Reported measurements

- CdGeAs2 (alternative value 6.69): thermal conductivity (experimental) 4.2 W/(m K)